Measurements on Xe (solid, 55 K) yield a band gap of 9.3 eV.

By experiment, one obtains for AsI3 (linear extrapolation to 0 K, 0 K) a band gap of 2.54 eV.

By experiment, one obtains for GaSb (direct, 0 K) a band gap of 0.8 eV.

Measurements on KCl (ambient conditions) yield a band gap of 8.69 eV.

Measurements on Si (amorphous, film, approximate, PECVD from silane, hydrogenated) yield a band gap of 1.7 eV.

Measurements on SrO yield a band gap of 6.3 eV.

Measurements on Sn (α, direct, 0 K) yield a band gap of 0.0 eV.

Measurements on CuInS2 (chalcopyrite) yield a band gap of 1.53 eV.